Q: What refractive index has been measured for KAuCl4(H2O)2 (at 589 nm, greatest principal value)?
A: 1.69.

Q: What refractive index has been measured for ZnSe (at 1060 nm)?
A: 2.483.

Q: What refractive index has been measured for SiO2 (amorphous, at 589 nm, silica glass)?
A: 1.46.

Task: give the experimental result for CaAl2(Al2Si2)O10(OH)2 (at 589 nm, margarite, anisotropic crystal).
Answer: refractive index 1.65

Q: What refractive index has been measured for SiC (P63mc, at 616 nm, 6H, along c)?
A: 2.682.

Task: give the experimental result for MgSO4(H2O)6 (at 589 nm, least principal value).
Answer: refractive index 1.426

Task: give the experimental result for Na2S2O6(H2O)2.
Answer: refractive index 1.482

Q: What refractive index has been measured for Ti (at 632.8 nm, in ultrahigh vacuum)?
A: 3.16.

Task: give the experimental result for Cd(ClO4)2(H2O)6 (at 589 nm, middle principal value).
Answer: refractive index 1.489

Task: give the experimental result for ZnS (at 10600 nm, α (hexagonal), along c).
Answer: refractive index 2.219

Q: What refractive index has been measured for Ba0.7Sr0.3TiO3 (P4mm, film, at 850 nm, tetragonal perovskite, average over 800-900 nm, polycrystalline PLD film on quartz, 298 K)?
A: 1.94.

Task: give the experimental result for NaCl (average, nominally visible light, 298 K).
Answer: refractive index 1.54

Task: give the experimental result for Li2O (at 590 nm).
Answer: refractive index 1.64

Q: What refractive index has been measured for LiNbO3 (at 1060 nm, phase matching tuned at 107 C, in the basal plane)?
A: 2.23.

Q: What refractive index has been measured for Pb5(PO4)3Cl (at 589 nm, pyromorphite, in the basal plane)?
A: 2.06.

Q: What refractive index has been measured for ZnO (film, at 632.8 nm, RF-sputtered film, 298 K)?
A: 1.95.

Q: What refractive index has been measured for LiMn0.4Fe0.6PO4 (at 589 nm, triphylite, least principal value)?
A: 1.689.

Q: What refractive index has been measured for PbS (at 500 nm)?
A: 3.9.

Task: give the experimental result for C (Fd-3m, at 10000 nm, diamond, approximate; source says most values are at 10 um).
Answer: refractive index 2.4

Q: What refractive index has been measured for TiO2 (P42/mnm, at 589 nm, rutile, middle principal value)?
A: 2.621.

Q: What refractive index has been measured for HNH2SO3 (at 589 nm, middle principal value)?
A: 1.563.

Q: What refractive index has been measured for KCa4Si8O20F(H2O)8 (at 589 nm, apophyllite, mean refractive index)?
A: 1.53.

Task: give the experimental result for MgF2 (at 340 nm, greatest principal value).
Answer: refractive index 1.4

Q: What refractive index has been measured for CaSiO3 (at 589 nm, wollastonite, least principal value)?
A: 1.62.

Task: give the experimental result for Be3Al2Si6O18 (at 589 nm, beryl, natural crystal, along c).
Answer: refractive index 1.5674

Q: What refractive index has been measured for GaAs0.375P0.625 (polycrystal, at 780 nm, Se- or Te-doped, n~1e18 cm-3, 300 K)?
A: 3.35.

Task: give the experimental result for LiGaO2 (at 660 nm, greatest principal value).
Answer: refractive index 1.7604

Q: What refractive index has been measured for K2CaU6O20(H2O)9 (at 589 nm, rameauite, greatest principal value)?
A: 1.97.

Task: give the experimental result for CaAl2Si7O18(H2O)6 (at 589 nm, heulandite, middle principal value).
Answer: refractive index 1.499

Q: What refractive index has been measured for SbI3 (at 589 nm, 298 K)?
A: 2.78.

Task: give the experimental result for Al2SiO4F2 (at 589 nm, topaz, natural blue gem, least principal value).
Answer: refractive index 1.612

Q: What refractive index has been measured for Ca(B(OH)4)2(H2O)2 (P2/c, at 589 nm, hexahydroborite, middle principal value)?
A: 1.503.